Reported measurements

Task: give the experimental result for Ni0.57V0.43 (Fm-3m, A1, solid solution limit).
Answer: unit cell a = 3.625 Å